Reported measurements

Mg3Mn3B2O10 (at 589 nm, pinakiolite, least principal value) | experimental | refractive index 1.9
KBH4 (F-43m, at 589 nm, cubic) | experimental | refractive index 1.5
AlBeSiO4(OH) (P21/c, at 589 nm, euclase, least principal value) | experimental | refractive index 1.7
SiO2 (at 4000 nm, quartz, relative to air, in the basal plane, 293 K) | experimental | refractive index 1.5
BeAl2O4 (at 589 nm, chrysoberyl, natural alexandrite, Brazil, least principal value) | experimental | refractive index 1.7
Fe2O3 (at 589 nm, hematite, along c) | experimental | refractive index 2.9
Gd2SiO5 (Ce-doped) | experimental | refractive index 1.9
K2CO3 (anisotropic crystal) | experimental | refractive index 1.5
Cs2Ce(SO4)3(H2O)3 (P2221, orthorhombic, least principal value) | experimental | refractive index 1.6
SiO2 (amorphous, film, at 550 nm, layer in deposited multilayer coating) | experimental | refractive index 1.5
SnO2 (P42/mnm, at 589 nm, cassiterite, yellow light, artificial violet crystal, in the basal plane) | experimental | refractive index 2
ZnS (average, white pigment) | experimental | refractive index 2.4
PbWO4 (P21/c, at 589 nm, raspite) | experimental | refractive index 2.3
Mg0.6Fe1.4SiO4 (Pnma, at 589 nm, olivine, least principal value) | experimental | refractive index 1.8
BeO (P63mc, bromellite, electronic long-wavelength limit, extrapolated from dispersion, in the basal plane) | experimental | refractive index 1.7
CuFe4(OH)2(SO4)6(H2O)20 (at 589 nm, least principal value) | experimental | refractive index 1.6